{"formula": "NaF", "source": "measured", "heat of fusion [kJ/mol]": 33.346}
{"formula": "Ni", "source": "measured", "heat of fusion [kJ/mol]": 17.15}
{"formula": "NaBr", "source": "measured", "heat of fusion [kJ/mol]": 25.68}
{"formula": "Cd(NO3)2(H2O)4 (orthorhombic)", "source": "measured", "heat of fusion [kJ/mol]": 32.636}
{"formula": "CaCO3", "source": "measured", "heat of fusion [kJ/mol]": 36}
{"formula": "MoOCl4", "source": "measured", "heat of fusion [kJ/mol]": 14.3}
{"formula": "Fe0.95O (cubic)", "source": "measured", "heat of fusion [kJ/mol]": 31.34}
{"formula": "CdI2 (α, C6)", "source": "measured", "heat of fusion [kJ/mol]": 15.3}